Experimental results

GaSb (F-43m, zincblende, low temperature) by measurement -> spin-orbit splitting of the valence band 0.752 eV
AlN (P63mc, wurtzite) by measurement -> spin-orbit splitting of the valence band 0.012 eV
Ge by measurement -> spin-orbit splitting of the valence band 0.297 eV
AgInSe2 (I-42d, chalcopyrite, from observed A, B, C transitions via quasi-cubic model) by measurement -> spin-orbit splitting of the valence band 0.3 eV
NaCl by measurement -> spin-orbit splitting of the valence band 0.12 eV
ZnS (cubic) by measurement -> spin-orbit splitting of the valence band 0.068 eV
ZnSe (F-43m, zincblende, 0 K) by measurement -> spin-orbit splitting of the valence band 0.43 eV
AgGaTe2 (I-42d, chalcopyrite, from measured transition energies via quasicubic model, 300 K) by measurement -> spin-orbit splitting of the valence band 0.85 eV
GaN by measurement -> spin-orbit splitting of the valence band 0.02 eV
LiBr by measurement -> spin-orbit splitting of the valence band 0.52 eV
Ne (solid, 4.2 K) by measurement -> spin-orbit splitting of the valence band 0.09 eV
ZnS (300 K) by measurement -> spin-orbit splitting of the valence band 0.07 eV
Sn (α, low temperature) by measurement -> spin-orbit splitting of the valence band 0.73 eV
ZnO (P63mc, wurtzite) by measurement -> spin-orbit splitting of the valence band 0.0087 eV
Ge (Fd-3m, diamond, 300 K) by measurement -> spin-orbit splitting of the valence band 0.3 eV
ZnS (P63mc, hexagonal wurtzite, low temperature) by measurement -> spin-orbit splitting of the valence band 0.086 eV